Laboratory data

## PbO (yellow, 298 K)
Measured results
heat capacity: 11.6 cal/(mol K)

## BeBr2 (298 K)
Measured results
heat capacity: 16.5 cal/(mol K)